Values from experiment

In the laboratory, RbCN (cubic) shows a density of 2.32 g/cm³.
In the laboratory, Al9N7O3 (27R, calculated from lattice parameters) shows a density of 3.306 g/cm³.
In the laboratory, Al2SiO5 (andalusite) shows a density of 3.17 g/cm³.
In the laboratory, UAl2 (Fd-3m, MgCu2 type (C15)) shows a density of 8.3 g/cm³.
According to lab measurements, AgF (Fm-3m, rock salt (B1)) has a density of 7.076 g/cm³.
According to lab measurements, SrCO3 (strontianite) has a density of 3.76 g/cm³.
According to lab measurements, SiB14 (β-rhombohedral boron type, experimental, not X-ray, 300 K) has a density of 2.48 g/cm³.
According to lab measurements, Hf (P63/mmc, hcp, 293 K) has a density of 13.28 g/cm³.
In the laboratory, Mg2SiO4 (forsterite, natural, lowest-iron sample) shows a density of 3.191 g/cm³.
According to lab measurements, RhBe has a density of 9.036 g/cm³.
According to lab measurements, LuFe11Ti (I4/mmm, ThMn12 type, theoretical density from lattice constants) has a density of 8.1437 g/cm³.
According to lab measurements, Te (rhombohedral) has a density of 6.25 g/cm³.
In the laboratory, Fe2Si4O10(OH)2 (C2/m, ferripyrophyllite, measured specific gravity) shows a density of 2.99 g/cm³.
According to lab measurements, HfC (cubic, theoretical (fully dense)) has a density of 12.67 g/cm³.
In the laboratory, CdGeAs2 (298 K) shows a density of 5.58 g/cm³.
According to lab measurements, Na2Ca(CO3)2 (P63/mmc, zemkorite, measured specific gravity, natural mineral) has a density of 2.46 g/cm³.